Task: give the experimental result for (Fe0.85Mn0.15)3Al2Si3O12 (Ia-3d, garnet, Hill average from single-crystal constants, 298 K).
Answer: Poisson's ratio 0.27

Task: give the experimental result for BeAl2O4 (alexandrite, Cr-doped laser rod material).
Answer: Poisson's ratio 0.25

Q: What Poisson's ratio has been measured for Si3N4 (ceramic, commercial sintered ceramic)?
A: 0.24.

Task: give the experimental result for La (dhcp).
Answer: Poisson's ratio 0.28

Task: give the experimental result for Th (polycrystal, fcc).
Answer: Poisson's ratio 0.26

Task: give the experimental result for Co2SiO4 (isotropic, derived from measured elastic moduli, 500 K).
Answer: Poisson's ratio 0.316

Task: give the experimental result for SiO2 (polycrystal, trigonal, isotropic average from single-crystal data, 293 K).
Answer: Poisson's ratio 0.082

Task: give the experimental result for Al2O3 (ceramic, 99.9% pure, 298 K).
Answer: Poisson's ratio 0.22

Task: give the experimental result for MgAl2O4 (polycrystal, cubic, isotropic average from single-crystal data, 293 K).
Answer: Poisson's ratio 0.268

Task: give the experimental result for Li (bcc).
Answer: Poisson's ratio 0.359

Task: give the experimental result for Al2O3 (ceramic, 99.5% Al2O3 substrate).
Answer: Poisson's ratio 0.2

Task: give the experimental result for Al2O3 (hexagonal).
Answer: Poisson's ratio 0.27

Task: give the experimental result for NaBr.
Answer: Poisson's ratio 0.21

Task: give the experimental result for BeO (ceramic, α, hexagonal, 99.5% pure, bulk density 2.90 g/cm3).
Answer: Poisson's ratio 0.26

Q: What Poisson's ratio has been measured for Co (hcp)?
A: 0.334.

Q: What Poisson's ratio has been measured for Be (hexagonal)?
A: 0.05.